Values from experiment

## GaN
Measured results
band gap: 3.45 eV

## ZrS2 (P-3m1, C6, indirect)
Measured results
band gap: 1.68 eV

## AlN (P63mc, wurtzite, 300 K)
Measured results
band gap: 6.22 eV

## Ga0.6In0.4As (film, direct; epitaxial single crystal on (100) GaAs, n = 1e17-1e18 cm-3, electroreflectance, 300 K)
Measured results
band gap: 0.82 eV

## GaP (300 K)
Measured results
band gap: 2.27 eV

## GaAs (low-temperature value)
Measured results
band gap: 1.52 eV

## Al2O3 (film, approximate value)
Measured results
band gap: 8.0 eV

## Sm2O3
Measured results
band gap: 4.9 eV

## Ga0.40In0.6As0.85P0.15
Measured results
band gap: 0.8 eV

## CaF2 (298 K)
Measured results
band gap: 12.0 eV

## (Ga2Se3)5(Nd2Se3) (solid solution 5Ga2Se3-Me2Se3)
Measured results
band gap: 2.5 eV

## AgBr (indirect, 0 K)
Measured results
band gap: 2.68 eV